(SnSe)1.15(V1.28Se2)6 (film) | experimental | unit cell c = 42.28 Å
Cu2S (chalcocite, monoclinic (low form)) | experimental | unit cell a = 15.22 Å, c = 13.491 Å
NaCaAl6(PO4)4(OH)9(H2O)3 (P41212, millisite) | experimental | unit cell a = 7 Å, c = 18.99 Å
Mg1.6Fe0.8Ti0.6O4 (Fd-3m, polycrystal, spinel, slowly cooled from 1200 C) | experimental | unit cell a = 8.413 Å
S (orthorhombic) | experimental | unit cell b = 12.87 Å, c = 24.56 Å
Eu2PCl (Fm-3m, NaCl type) | experimental | unit cell a = 6.106 Å
AlCl3 (AlCl3 type) | experimental | unit cell a = 5.93 Å, b = 10.24 Å, c = 6.16 Å
Mn(UO2)2(PO4)2(H2O)8 (lehnerite) | experimental | unit cell a = 7.04 Å, b = 17.16 Å, c = 6.95 Å